[lab-measured] BCl3NH3 (173 K): density = 1.83 g/cm³
[lab-measured] K4Ge2Se6 (triclinic, directly measured density): density = 3.48 g/cm³
[lab-measured] BeO: density = 3.025 g/cm³
[lab-measured] KH2PO4 (at 273 or 293 K): density = 2.34 g/cm³
[lab-measured] K2Ag2Sn2S6 (orthorhombic, calculated from X-ray cell): density = 3.741 g/cm³
[lab-measured] Ir0.101Pt0.899: density = 21.615 g/cm³
[lab-measured] CaNi0.5Re0.5O3 (perovskite, from unit-cell volume): density = 6.026 g/cm³
[lab-measured] Zn4Si2O7(OH)2(H2O) (hemimorphite): density = 3.43 g/cm³